Experimental results

As measured, B (at radio frequencies, approximate) is found to have a static permittivity of 12.
SbSI (clamped (constant strain), approximate, along c, 273 K) was studied experimentally, and its static permittivity equals 550.
PbCO3 (cerussite, at about 100 MHz, along b) was studied experimentally, and its static permittivity equals 22.8.
As measured, Zr0.8Sn0.2TiO4 (ceramic, microwave, 10 GHz) is found to have a static permittivity of 40.
As measured, Ba3MgTa2O9 (ceramic, at 10.5 GHz, 1 mol% Mn sintering aid, approximate) is found to have a static permittivity of 25.
Nd2BaZn0.5Cu0.5O5 (at microwave frequency) was studied experimentally, and its static permittivity equals 16.2.
As measured, CaMg(CO3)2 (dolomite, radio frequencies, along c) is found to have a static permittivity of 6.11.
BaTi4O9 (ceramic, microwave frequency, citrate sol-gel powder) was studied experimentally, and its static permittivity equals 36.